Gd (shorter of two near-neighbour distances, for Gd-Gd) | lab-measured | bond length 3.57 Å
PbMo6Se8 (R-3, rhombohedral, shortest intracluster distance, within Mo3 triangle, for Mo-Mo) | lab-measured | bond length 2.697 Å